- Co (P63/mmc, hcp, 293 K): density (lab-measured) 8.86 g/cm³